Ni0.3333TiS2 is a metal, with no band gap.

The accepted value for the band gap of BaSn2S5 is around 2.35 eV.

BaGa2GeS6 is characterized by a band gap of about 3.26 eV.

Take the band gap of K2CdSnS4 to be 2.2 eV.